formula	resistivity (lab-measured) [μΩ cm]
Pb (298 K)	20.7